- Fe3O4 (298 K): magnetic anisotropy constant (measured) -0.011 MJ/m³
- MgFe2O4 (K1, approximate): magnetic anisotropy constant (measured) -0.004 MJ/m³
- Gd (uniaxial, 4.2 K): magnetic anisotropy constant (measured) -0.12 MJ/m³
- Co (hexagonal, K1, uniaxial, approximate): magnetic anisotropy constant (measured) 0.41 MJ/m³